| Material | Band gap (eV) |
|---|---|
| RhTa | 0 |
| Ta5Si3 | 0 |